Measured properties

Q: What reflectance has been measured for Ag3AsS3 (R3c, at 580 nm, proustite, R1, lower of two polarisations)?
A: 28.2 %.

Q: What reflectance has been measured for Pt (film, at 1500 nm, freshly evaporated)?
A: 81.8 %.

Q: What reflectance has been measured for Bi2Te2S (R-3m, at 700 nm, tetradymite, R2, higher of the two polarised reflectances)?
A: 57.2 %.

Q: What reflectance has been measured for Ag (at 200 nm, mainly polished surfaces, 298 K)?
A: 25 %.